Ce3Sn7 is a metal, with no band gap. The band gap of USnAu is 0 eV, as it is metallic. What is the band gap of CeRhSn? It has none, as it is a metal. Another example is La2Sn2O7, with a band gap of around 4.5 eV.